The band gap in LaMnPO amounts to approximately 1.0 eV. For lanthanum phosphate, the band gap is around 8.7 eV.